Laboratory data

Task: give the experimental result for Fe2Al4Si2O10(OH)4 (C2/c, chloritoid, for Fe-O).
Answer: bond length 2.22 Å

Q: What bond length has been measured for CoSe (P63/mmc, NiAs type, for Co-Se)?
A: 2.48 Å.